Laboratory data

When KEuGeS4 (monoclinic, calculated from X-ray cell, 167 K) is measured, the density is 3.671 g/cm³.
Researchers measured Fe0.773Al0.227 and found that its density is 6.7 g/cm³.
When Cs2S2O6 (P321, trigonal) is measured, the density is 3.49 g/cm³.
Researchers measured Al2ErGe2 (P-3m1, powder, Al2CaSi2 type, X-ray density) and found that its density is 6.032 g/cm³.
Researchers measured Dy2(SO4)3(H2O)8 (X-ray density) and found that its density is 3.11 g/cm³.
When AsS (realgar, specific gravity) is measured, the density is 3.48 g/cm³.
When CaAl2Si4O12(H2O)2 (C2/c, wairakite) is measured, the density is 2.3 g/cm³.
When MoOPO4 (P4/n, X-ray density) is measured, the density is 4.19 g/cm³.
Researchers measured K2Mg(SO4)2(H2O)4 (C2/m, leonite, measured specific gravity) and found that its density is 2.201 g/cm³.
Researchers measured CoPtBr6(H2O)12 and found that its density is 2.762 g/cm³.
Researchers measured Cr2TiAlC2 (ceramic) and found that its density is 5.04 g/cm³.
When SiC (listed among synthetic fibers, 296 K) is measured, the density is 3.2 g/cm³.
Researchers measured ZnS (P63mc, wurtzite 2H, X-ray density) and found that its density is 4.084 g/cm³.
Researchers measured Au2S3 (amorphous) and found that its density is 8.75 g/cm³.
Researchers measured NiAs (P63/mmc, nickeline) and found that its density is 7.84 g/cm³.
When CaAl2Si2O8(H2O)2 (C2/c, partheite, natural, Turkey) is measured, the density is 2.39 g/cm³.
When Ca3Cr2(SiO4)3 (Ia-3d, uvarovite garnet, specific gravity of mineral) is measured, the density is 3.77 g/cm³.
When SiB6 (ceramic, sintered) is measured, the density is 2.43 g/cm³.
When H2O (P41212, ice III, high-pressure phase held at 1 atm, 98 K) is measured, the density is 1.14 g/cm³.
When MgO (powder, pore-free density) is measured, the density is 3.59 g/cm³.
When Cu5TbTe4 (P6/mmm, hexagonal, directly measured, not X-ray) is measured, the density is 6.9 g/cm³.
Researchers measured PmBr3 (Cmcm, PuBr3 type) and found that its density is 5.38 g/cm³.
Researchers measured CsBa2I5 (P21/c, monoclinic) and found that its density is 4.8 g/cm³.
Researchers measured BeAl2O4 (Pnma, chrysoberyl, X-ray density from cell) and found that its density is 3.69 g/cm³.